composition & method & superconducting temperature [K] \\
\hline
SrTiO3 (perovskite) & experiment & 0.39 \\
HgBa2Ca2Cu3O8 (oxygen excess delta) & experiment & 134 \\
Nb3Al (Pm-3n, Cr3Si type, as cast) & experiment & 18 \\
HgBa2Ca2Cu3O8 (film, Hg-1223, end of transition, spray-pyrolysed film 1.5-10 um thick on (100) SrTiO3) & experiment & 130 \\
WC (cubic, rapidly cooled from melt) & experiment & 10 \\
HgBa2Ca2Cu3O8 (Hg-1223, maximum, at optimal oxygen content) & experiment & 135 \\
Cd & experiment & 0.5 \\
Al (film, thin film, enhanced above bulk value) & experiment & 4.2 \\
YBa2Cu3O7 (orthorhombic, midpoint of diamagnetic transition) & experiment & 92 \\
Ti (polycrystal, 99.975% pure, annealed) & experiment & 0.37 \\
Sn1.2Mo6S8 (R-3, Chevrel phase) & experiment & 14 \\
ZrN (Fm-3m, NaCl type) & experiment & 9.4 \\